Ca3Al2Si3O12 (grossular, garnet) was studied experimentally, and its pressure derivative of the bulk modulus equals 4.25.
As measured, Mg0.24Fe0.72O (Fm-3m, halite) is found to have a pressure derivative of the bulk modulus of 5.6.
As measured, ZnO (4-coordinate) is found to have a pressure derivative of the bulk modulus of 3.6.
NaCl (295 K) was studied experimentally, and its pressure derivative of the bulk modulus equals 5.273.
As measured, MnS (alabandite, isothermal) is found to have a pressure derivative of the bulk modulus of 3.3.
Ba8Si46 (Pm-3n, Type I clathrate, finite strain F-f fit, ethanol-methanol pressure medium) was studied experimentally, and its pressure derivative of the bulk modulus equals 8.
As measured, CaO (adiabatic) is found to have a pressure derivative of the bulk modulus of 6.
La (isothermal) was studied experimentally, and its pressure derivative of the bulk modulus equals 1.6.
Cu (isothermal) was studied experimentally, and its pressure derivative of the bulk modulus equals 5.62.
As measured, SiO2 (α-quartz) is found to have a pressure derivative of the bulk modulus of 6.2.
As measured, C70 (rhombohedral, extrapolated from above 0.2 GPa, 296 K) is found to have a pressure derivative of the bulk modulus of 14.
SiO2 (P42/mnm, stishovite, fitted together with K0, uncertainty 1.7, 298 K) was studied experimentally, and its pressure derivative of the bulk modulus equals 5.7.
MgO (Fm-3m, rock salt, adiabatic modulus, isothermal pressure derivative, 298 K) was studied experimentally, and its pressure derivative of the bulk modulus equals 4.27.
As measured, SrH2 is found to have a pressure derivative of the bulk modulus of 3.13.
As measured, MgSiO3 (bridgmanite, isothermal, from equation-of-state fit, 300 K) is found to have a pressure derivative of the bulk modulus of 4.09.
As measured, KF (Pm-3m, B2, high-pressure phase, extrapolated to zero pressure) is found to have a pressure derivative of the bulk modulus of 5.4.